Measured properties

[lab-measured] Ti (polycrystal, hcp, annealed iodide titanium, 298 K): Vickers hardness = 60 kgf/mm²
[lab-measured] NaF (Fm-3m, NaCl type): Vickers hardness = 64 kgf/mm²
[lab-measured] Fe80Si10B10 (amorphous, melt-spun wire): Vickers hardness = 830 kgf/mm²
[lab-measured] Mg85Y10Cu5 (amorphous, metallic glass ribbon): Vickers hardness = 205 kgf/mm²
[lab-measured] Zr (annealed): Vickers hardness = 150 kgf/mm²
[lab-measured] Cu12As4S13 (tennantite, natural mineral, 100 g load): Vickers hardness = 338 kgf/mm²
[lab-measured] Mo2C: Vickers hardness = 1500 kgf/mm²
[lab-measured] Al2O3 (ceramic, sintered, load 500 g): Vickers hardness = 1800 kgf/mm²
[lab-measured] Cu (unreinforced matrix sample): Vickers hardness = 65 kgf/mm²
[lab-measured] Pd0.65Au0.20Cu0.10Pt0.05 (before hydrogen cycling): Vickers hardness = 120 kgf/mm²
[lab-measured] Si3N4 (CVD coating material, average of literature values): Vickers hardness = 2800 kgf/mm²
[lab-measured] B4C (approximate): Vickers hardness = 3700 kgf/mm²